compound & method & unit cell \\
\hline
Bi4Ti3O12 (Aurivillius, B1a1) & experiment & c = 32.807 Å \\
YbVO3 (orthorhombic) & experiment & a = 5.223 Å, b = 5.564 Å, c = 7.537 Å \\
RuPS (arsenopyrite type, 298 K) & experiment & a = 5.77 Å \\
CuCaAsO4OH (conichalcite) & experiment & a = 7.43 Å, b = 9.22 Å, c = 5.86 Å \\